formula, source, volume thermal expansion coefficient [10⁻⁶/K]
"FeAl2O4 (Fd-3m, hercynite, mean up to 1150 C)", measured, 28
CrOBr (78 to 300 K), measured, 31
AlBr3 (195 to 291 K), measured, 400